Take the band gap of muriate of potash (KCl) to be about 8.5 eV. Calcium chloride has a band gap of 10.5 eV.